Measurements on NpFe2 (polycrystal, Laves phase, Np site, for Np) yield a hyperfine field of 1670 kOe.
By experiment, one obtains for KFe11O17 (polycrystal, lower-field sextet of two, site not assigned, for Fe, 298 K) a hyperfine field of 441 kOe.
Measurements on Fe80P12.5C7.5 (amorphous, mean over broadened lines, for Fe, 4.2 K) yield a hyperfine field of 282 kOe.
By experiment, one obtains for Y3Fe5O12 (garnet, octahedral site, for Fe, 300 K) a hyperfine field of 485 kOe.
Measurements on Fe3O4 (Fd-3m, polycrystal, spinel, A (tetrahedral) site, for Fe, 298 K) yield a hyperfine field of 493 kOe.
Measurements on Co (fcc, for Co) yield a hyperfine field of 217 kOe.
By experiment, one obtains for Cd0.4Fe2.6O4 (Fd-3m, polycrystal, spinel, B (octahedral) site, for Fe, 298 K) a hyperfine field of 425 kOe.
By experiment, one obtains for Fe (131Xe impurity implanted at room temperature, unannealed, high-field site, for Xe) a hyperfine field of 1540 kOe.
By experiment, one obtains for Fe2O3 (film, β, d site, for Fe, 90 K) a hyperfine field of 305 kOe.
Measurements on ScFe2 (P63/mmc, C14 Laves (MgZn2 type), single six-line fit, average over Fe sites, for Fe, 298 K) yield a hyperfine field of 188 kOe.
By experiment, one obtains for La2CuO4 (antiferromagnetic state, for Cu, 1.3 K) a hyperfine field of 79 kOe.
By experiment, one obtains for Fe79P7B14 (amorphous, average over field distribution, for Fe, 300 K) a hyperfine field of 258 kOe.
Measurements on Fe0.95C0.05 (martensite, Fe without near C neighbours, for Fe) yield a hyperfine field of 331 kOe.
Measurements on Ni3Ga (dilute Fe impurity on Ni (B) site, saturation value extrapolated to zero Fe concentration, for Fe) yield a hyperfine field of 200 kOe.
Measurements on Nd2Fe17N2.6 (9d site, 3-fold magnetic subgroup, for Fe, 85 K) yield a hyperfine field of 371 kOe.
By experiment, one obtains for Y3Fe5O12 (Ia-3d, powder, garnet, octahedral 16a site, for Fe, 298 K) a hyperfine field of 486 kOe.